| composition | shear modulus [GPa], measured |
|---|---|
| Zr | 35 |
| Au0.690Pd0.310 (polycrystal, annealed and quenched, 298 K) | 41 |
| Pd64Ni16P20 (amorphous, 298 K) | 33 |
| SiC (ceramic, alpha, sintered) | 177 |